- CaSO4(H2O)2 (gypsum): elastic constant C15 (measured) -11 GPa
- CaFeSi2O6 (hedenbergite, 298 K): elastic constant C15 (measured) 12 GPa